Experimental results

HoCo2Si2 (I4/mmm) was studied experimentally, and its Néel temperature equals 11 K.
AgCrO2 (delafossite, approximate) was studied experimentally, and its Néel temperature equals 21 K.